CuSe₃Br has a wider band gap (2.0 eV) than CuTe₂I (1.2 eV).